As measured, Co2SiO4 (adiabatic, isotropic average, 700 K) is found to have a bulk modulus of 140 GPa.
KCl (polycrystal, cubic, 293 K) was studied experimentally, and its bulk modulus equals 18 GPa.
As measured, Al (120 K) is found to have a bulk modulus of 79 GPa.
As measured, Pb (polycrystal, average value) is found to have a bulk modulus of 50 GPa.
YbBa2Cu3O7 (powder, oxygen content 7-δ) was studied experimentally, and its bulk modulus equals 155 GPa.
As measured, AlN (P63mc, wurtzite) is found to have a bulk modulus of 185 GPa.
BaO (adiabatic, 298 K) was studied experimentally, and its bulk modulus equals 71 GPa.
As measured, Mg3Al2Si3O12 (pyrope) is found to have a bulk modulus of 175 GPa.
As measured, K (zero-temperature value, 0 K) is found to have a bulk modulus of 3.7 GPa.
CdS (polycrystal, hexagonal, 293 K) was studied experimentally, and its bulk modulus equals 59 GPa.
As measured, MgSiO3 (perovskite, isothermal, K' fixed at 4) is found to have a bulk modulus of 254 GPa.
Ce0.4Sm0.6O1.7 (powder, hybrid fluorite/C-type) was studied experimentally, and its bulk modulus equals 169 GPa.
CsGa(SeO4)2(H2O)12 (alum, from single-crystal elastic constants, 298 K) was studied experimentally, and its bulk modulus equals 16 GPa.
C (diamond, 4 K) was studied experimentally, and its bulk modulus equals 443 GPa.
As measured, KI (298 K) is found to have a bulk modulus of 12 GPa.
As measured, SiC (773 K) is found to have a bulk modulus of 197 GPa.
CaCO3 (R-3c, calcite, Reuss value derived from single-crystal elastic constants, 293 K) was studied experimentally, and its bulk modulus equals 71 GPa.
As measured, Mg0.88Fe0.12SiO3 (polycrystal, perovskite, isothermal, pressure derivative 3.9, 298 K) is found to have a bulk modulus of 266 GPa.
W (bcc) was studied experimentally, and its bulk modulus equals 323 GPa.
Pd was studied experimentally, and its bulk modulus equals 195 GPa.
K (4 K) was studied experimentally, and its bulk modulus equals 3.7 GPa.
As measured, AgBr (Fm-3m, rock salt, adiabatic, 298 K) is found to have a bulk modulus of 41 GPa.
Mg10Si3O18H4 (superhydrous phase B, 300 K) was studied experimentally, and its bulk modulus equals 132 GPa.
MgSiO3 (majorite) was studied experimentally, and its bulk modulus equals 160 GPa.
As measured, B (γ (orthorhombic)) is found to have a bulk modulus of 227 GPa.
CaCO3 (calcite, isotropic polycrystalline average) was studied experimentally, and its bulk modulus equals 77 GPa.
As measured, Ca50Mg20Cu30 (amorphous) is found to have a bulk modulus of 29 GPa.
PbTe (6-coordinated) was studied experimentally, and its bulk modulus equals 39 GPa.
As measured, H2O (hexagonal ice, adiabatic, isotropic average, 270 K) is found to have a bulk modulus of 8.7 GPa.
Li2S (Fm-3m, anti-CaF2 type) was studied experimentally, and its bulk modulus equals 52 GPa.
V (adiabatic) was studied experimentally, and its bulk modulus equals 157 GPa.
SiO2 (stishovite, adiabatic) was studied experimentally, and its bulk modulus equals 316 GPa.